| composition | band gap [eV], measured |
|---|---|
| PbSe (Fm-3m, cubic, direct) | 0.28 |
| Li2Mg2Si2S6 | 3.24 |
| ZnO (direct, at unspecified low temperature) | 3.44 |
| TiO2 (TiO2 (B), n-type) | 3.0 |
| CeOs4As12 (Im-3, filled skutterudite, resistivity) | 0.01 |
| SnWO4 (α (orthorhombic), indirect, approximate) | 1.7 |
| AgGaSiSe4 (orthorhombic, 300 K) | 2.33 |
| Rb2CdBi6Se11 (orthorhombic) | 0.74 |
| BiOCl | 3.5 |
| MgO (approximate value) | 7.8 |
| TlBr (Pm-3m, CsCl type, indirect) | 2.68 |
| ZnTe (F-43m, zincblende, direct, 4 K) | 2.39 |
| GaAs (from conductivity slope or optical absorption edge, not stated which, 298 K) | 1.4 |
| CuInSe2 (chalcopyrite) | 1.05 |
| CdS (direct, approximate) | 2.4 |
| Se (trigonal, 300 K) | 1.8 |